{"formula": "Gd2SiO5 (at 430 nm)", "source": "experimental", "refractive index": 1.9}